{"formula": "Cu3N", "source": "experimental", "formation enthalpy [kcal/mol]": 17.7}
{"formula": "P (yellow, relative to red phosphorus, 298 K)", "source": "experimental", "formation enthalpy [kcal/mol]": 4.2}
{"formula": "CsI (298 K)", "source": "experimental", "formation enthalpy [kcal/mol]": -83.91}
{"formula": "Sb2O4 (orthorhombic, 298 K)", "source": "experimental", "formation enthalpy [kcal/mol]": -214}